Laboratory data

## K(UO2)(HSeO3)(SeO3) (P21/n setting)
Measured results
monoclinic angle β: 98 °

## As8S9 (alacranite)
Measured results
monoclinic angle β: 102 °

## K3H(H2P2O7)2
Measured results
monoclinic angle β: 129 °

## HF(H2O)0.5
Measured results
monoclinic angle β: 97 °

## Ba2SiTe4 (monoclinic)
Measured results
monoclinic angle β: 109 °

## Ho(OH)2Cl (1s monoclinic)
Measured results
monoclinic angle β: 107 °

## Na2Mn2Fe(PO4)3 (powder, alluaudite-type)
Measured results
monoclinic angle β: 115 °

## Ag6(B12O18(OH)6)(H2O)3
Measured results
monoclinic angle β: 112 °